compound & method & bond length [Å] \\
\hline
PbCuAsO4 (P-1, for Pb-O) & experiment & 2.334 \\
KB5O6(OH)4(H2O)2 (water, second H, for O-H) & experiment & 0.954 \\
MnCl2(H2O)4 (water H2O(3), second H, for O-H) & experiment & 0.921 \\
RbMnCl3(H2O)2 (β, water H2O(2), second H, for O-H) & experiment & 0.91 \\
CrF2 (equatorial, for Cr-F) & experiment & 1.99 \\
Nb3Si (P42/n, Ti3P type, for Nb-Si) & experiment & 2.58 \\
Y2O3 (cubic, Y on C2 site, longest of three distances, for Y-O) & experiment & 2.336 \\
BN (for B-N) & experiment & 1.57 \\